As measured, MnS is found to have a Curie-Weiss temperature of -530 K.
As measured, MnF4 (amorphous, 90 to 295 K) is found to have a Curie-Weiss temperature of -10 K.
GdCu2 was studied experimentally, and its Curie-Weiss temperature equals 7 K.
As measured, Ce2S3 is found to have a Curie-Weiss temperature of -57 K.
Fe1.67Ge (P63/mmc, Ni2In type (B8_2)) was studied experimentally, and its Curie-Weiss temperature equals 540 K.
EuCd (Pm-3m, CsCl type, sample with excess rare earth) was studied experimentally, and its Curie-Weiss temperature equals -3 K.
As measured, TbRh2Si2 (Curie-Weiss fit 150-300 K, along c) is found to have a Curie-Weiss temperature of 50 K.
As measured, TbAu2In (Fm-3m, L2_1 (Heusler)) is found to have a Curie-Weiss temperature of -7 K.
CrI2(H2O)5 (100 to 320 K) was studied experimentally, and its Curie-Weiss temperature equals 0 K.
Nd was studied experimentally, and its Curie-Weiss temperature equals -15 K.
CeOs2Si2 was studied experimentally, and its Curie-Weiss temperature equals -580 K.
As measured, CrI3 (fit above about 80 K) is found to have a Curie-Weiss temperature of 70 K.